Values from experiment

By experiment, one obtains for Mg (P63/mmc, hcp) a melting point of 923.5 K.

By experiment, one obtains for Ag4P2O7 (observed in Czochralski growth study) a melting point of 843 K.

Measurements on Tc yield a melting point of 2420 K.

Measurements on GaI3 yield a melting point of 485.15 K.

By experiment, one obtains for MoF6 (triple point, 406 mm Hg) a melting point of 290.7 K.

By experiment, one obtains for NaHg (incongruent) a melting point of 483.2 K.

By experiment, one obtains for Ac a melting point of 1325 K.

By experiment, one obtains for As2Se3 (P21/c) a melting point of 650 K.

Measurements on Pt2Ge yield a melting point of 1073 K.

Measurements on Ta2N yield a melting point of 3232 K.

Measurements on CaMgSi2O6 yield a melting point of 1665 K.

By experiment, one obtains for Ca (Im-3m, β, bcc) a melting point of 1120 K.

By experiment, one obtains for Ti5Si3 a melting point of 2400 K.

By experiment, one obtains for W (metal fibre) a melting point of 3673 K.

Measurements on NiI2 yield a melting point of 1070 K.

Measurements on N2 (solid, at 1 atm) yield a melting point of 63.29 K.

By experiment, one obtains for H2 (solid, para-hydrogen, triple point at 7.04 kPa) a melting point of 13.803 K.

By experiment, one obtains for Gd (bcc) a melting point of 1608 K.

Measurements on CdCl2 yield a melting point of 837.15 K.

Measurements on Al2TiO5 yield a melting point of 2130 K.

Measurements on Sr2P2O7 yield a melting point of 1648 K.

By experiment, one obtains for W (bcc) a melting point of 3695 K.

Measurements on MgSiO3 (enstatite (α3)) yield a melting point of 1850 K.

By experiment, one obtains for PtF6 (bcc) a melting point of 334.8 K.

By experiment, one obtains for In2Se3 a melting point of 1173 K.

Measurements on NbC (fcc) yield a melting point of 3828 K.

Measurements on EuO (Fm-3m) yield a melting point of 2249 K.

By experiment, one obtains for CaTiSiO5 a melting point of 1673 K.

Measurements on Hg (solid, approximate) yield a melting point of 234 K.

Measurements on BeO yield a melting point of 2794 K.

Measurements on Sr (β) yield a melting point of 1043 K.

By experiment, one obtains for CdSnAs2 a melting point of 869 K.